Experiment gives Ti3AlC2 (polycrystal, coarse-grained) a Vickers hardness of 2.22 GPa. Experiment gives TiB2 (873 K) a Vickers hardness of 7.8 GPa. Experiments find that MgAl2O4 (polycrystal, minimum versus grain size, 20-60 um grains, 1 kg load, 298 K) has a Vickers hardness of 13.2 GPa. Experiment gives Al2O3 (R-3c, α, approximate value, 298 K) a Vickers hardness of 18 GPa. Experiments find that LaB6 (polycrystal, load 24.5 N, 1900 K) has a Vickers hardness of 3.6 GPa. Experiments find that W (Im-3m, bcc, approximate value) has a Vickers hardness of 3.4 GPa. Experiment gives MgAl2O4 (Fd-3m, ceramic, spinel, spark plasma sintered at 1300 C) a Vickers hardness of 15.6 GPa. Experiments find that B4C has a Vickers hardness of 35.8 GPa. Experiment gives Cu3Al2 (polycrystal, δ, 49 N load) a Vickers hardness of 6.35 GPa. Experiments find that Cu4Al3 (polycrystal, ζ, 49 N load) has a Vickers hardness of 6.22 GPa. Experiment gives Mo2C (β, hexagonal) a Vickers hardness of 14.99 GPa. Experiment gives B a Vickers hardness of 26.46 GPa. Experiment gives TaC0.81 (Fm-3m, B1 (NaCl), prepared by gas carburization of metal, 300 K) a Vickers hardness of 28.9 GPa. Experiments find that Al2O3 (ceramic, 99.5% purity) has a Vickers hardness of 14.7 GPa. Experiments find that MoB2 has a Vickers hardness of 12 GPa. Experiment gives BN (F-43m, cubic) a Vickers hardness of 63 GPa. Experiments find that BN (cubic) has a Vickers hardness of 49 GPa. Experiments find that BN (F-43m, cubic) has a Vickers hardness of 50 GPa. Experiments find that (ZrO2)0.98(Y2O3)0.01(Nd2O3)0.01 (ceramic, tetragonal, coated starting powder) has a Vickers hardness of 10.76 GPa. Experiments find that Ti55C45 (Fm-3m, ceramic, NaCl type, spark plasma sintered, 42 nm grains) has a Vickers hardness of 31.7 GPa. Experiment gives Y2SiO5 a Vickers hardness of 5.3 GPa. Experiment gives Si3N4 (Fd-3m, polycrystal, γ (cubic spinel)) a Vickers hardness of 30 GPa. Experiment gives WB4 (approximate, loads above 3 N) a Vickers hardness of 30 GPa. Experiments find that TiB2 (hexagonal, load 0.2 kgf) has a Vickers hardness of 34.8 GPa. Experiment gives NbTiAlC (polycrystal, 211 MAX phase, load 10 N, grain size 16 um) a Vickers hardness of 5.5 GPa. Experiment gives VC0.84 (ordered V6C5 domains 7.5 um, cooled at 0.8 K/s) a Vickers hardness of 21.9 GPa. Experiment gives FeSiBe3 (Φ, phase has wide composition range) a Vickers hardness of 14.9 GPa. Experiments find that ZrC (ceramic, HV1.0, 98% dense, some residual carbon) has a Vickers hardness of 17.9 GPa. Experiment gives Ti3SiC2 (film, cold-sprayed coating) a Vickers hardness of 3.75 GPa. Experiments find that Ce (polycrystal, as cast, 298 K) has a Vickers hardness of 0.37 GPa. Experiments find that MoSi2 (ceramic, tetragonal, hot pressed, 99.1% dense, 98 N load, 37 um grains) has a Vickers hardness of 9.9 GPa. Experiments find that Al2O3 (ceramic, grain size 25 um, 99.9% dense) has a Vickers hardness of 16 GPa.